Experimental results

Experiment gives AlAs ((100) face, epitaxial heterostructure, from AlxGa1-xAs/GaAs studies, with GaAs) a size of the valence band offset of 0.45 eV.
Experiments find that Si (film, B-doped hydrogenated microcrystalline Si on Al-doped ZnO, corrected for band bending, with ZnO, Si's edge is higher) has a size of the valence band offset of 3.37 eV.
Experiments find that Ge (n-Ge on p-GaAs heterojunction, with GaAs, Ge's edge is higher) has a size of the valence band offset of 0.56 eV.
Experiments find that CdSe (amorphous Si on cleaved CdSe, staggered gaps, with Si) has a size of the valence band offset of 1.2 eV.